By experiment, one obtains for Y0.40Tm0.60NiO3 (P21/c, powder, monoclinic perovskite, shortest Ni-O, Ni2-O1, for Ni-O, 295 K) a bond length of 1.888 Å.